## BiB3O6 (d26)
Experimental results
second-harmonic coefficient: 2.8 pm/V

## LiNbO3 (at 1313 nm, d33, absolute value, 5 mol% MgO-doped)
Experimental results
second-harmonic coefficient: 20.3 pm/V

## LiIO3 (at 1319 nm, d31)
Experimental results
second-harmonic coefficient: 3.9 pm/V

## Ge0.157Si0.843O2 (amorphous, at 1064 nm, d31, induced by poling under 193 nm UV, not intrinsic)
Experimental results
second-harmonic coefficient: 1.1 pm/V

## LiTaO3 (R3c, at 1060 nm, d22)
Experimental results
second-harmonic coefficient: 2 pm/V

## CuCl (at 10600 nm, nantokite, d14)
Experimental results
second-harmonic coefficient: -4.15 pm/V

## Se (at 10600 nm, trigonal (32), d11)
Experimental results
second-harmonic coefficient: 96.3 pm/V

## PbTiO3 (d33)
Experimental results
second-harmonic coefficient: 8.5 pm/V

## ZnO (d15)
Experimental results
second-harmonic coefficient: 1.8 pm/V

## Ag3AsS3 (at 10600 nm, proustite, d22, magnitude, sign given as ±)
Experimental results
second-harmonic coefficient: 18 pm/V

## BeSO4(H2O)4 (at 532 nm, tetragonal, d36)
Experimental results
second-harmonic coefficient: 0.24 pm/V

## ZnO (d15)
Experimental results
second-harmonic coefficient: 2.1 pm/V

## Li2SO4(H2O) (d36)
Experimental results
second-harmonic coefficient: -0.06 pm/V

## TlIO3 (at 1064 nm, d31, relative to LiIO3 d33)
Experimental results
second-harmonic coefficient: 3.36 pm/V

## AgGaS2 (at 10600 nm, d36)
Experimental results
second-harmonic coefficient: 12.5 pm/V

## KH2PO4 (-42m, d36, fundamental 1064 nm where available)
Experimental results
second-harmonic coefficient: 0.39 pm/V

## KNbO3 (d31)
Experimental results
second-harmonic coefficient: 13.8 pm/V

## KH2PO4 (at 1060 nm, d25)
Experimental results
second-harmonic coefficient: 0.39 pm/V

## RbTiOPO4 (at 1064 nm, d31)
Experimental results
second-harmonic coefficient: 3.3 pm/V

## KBe2BO3F2 (R32, d11, relative to d36(KDP) = 0.39 pm/V)
Experimental results
second-harmonic coefficient: 0.47 pm/V

## NH4H2PO4 (at 694.3 nm, d36)
Experimental results
second-harmonic coefficient: 0.487 pm/V

## Te (at 10600 nm, d11)
Experimental results
second-harmonic coefficient: 650 pm/V

## RbH2PO4 (at 694.3 nm, d36)
Experimental results
second-harmonic coefficient: 0.414 pm/V

## AlPO4 (at 1058 nm, trigonal, d11)
Experimental results
second-harmonic coefficient: 0.35 pm/V